composition, source, longitudinal speed of sound [m/s]
Ag (along [111]), experimental, 3960
"Gd (P63/mmc, hcp, 293 K)", experimental, 2950